composition, source, magnetic order
"Fe (Fm-3m, fcc, precipitate particles in fcc matrix, low temperature)", experimental, antiferromagnetic
"GdCoAsO (P4/nmm, polycrystal)", experimental, antiferromagnetic